LiOH | measured | density 1430 kg/m³
Eu (polycrystal, 500 K) | measured | density 5155 kg/m³
Ce (δ) | measured | density 6700 kg/m³
BaSO4 (barite) | measured | density 4490 kg/m³
CdTe (F-43m, sphalerite) | measured | density 5867 kg/m³
VI2 (hexagonal) | measured | density 5000 kg/m³
Tb | measured | density 8219 kg/m³
FeOOH (goethite) | measured | density 4260 kg/m³
CdSiO3 (P21/c) | measured | density 5100 kg/m³
SiO2 (amorphous, approximate, optical fibre silica) | measured | density 2210 kg/m³
Li2SO4(H2O) (monoclinic) | measured | density 2052 kg/m³
PbSe | measured | density 8120 kg/m³
LiF (298 K) | measured | density 2650 kg/m³
Ni | measured | density 8830 kg/m³
In (293 K) | measured | density 7308 kg/m³
Fe (Armco iron, 293.15 K) | measured | density 7850 kg/m³
Na2HPO4(H2O)12 | measured | density 1521 kg/m³
MnTiO3 (R-3, pyrophanite) | measured | density 4550 kg/m³
Zr0.85Y0.15O1.925 (theoretical density from lattice constants, 298 K) | measured | density 5940 kg/m³
C (amorphous, film, a-C, dc magnetron sputtered at 50 W) | measured | density 1900 kg/m³
Fe2O3 (haematite) | measured | density 5240 kg/m³
Fe (Armco iron, 99.92% pure, 293.15 K) | measured | density 7850 kg/m³
Ni (100 K) | measured | density 8960 kg/m³
P (black, 293 K) | measured | density 2690 kg/m³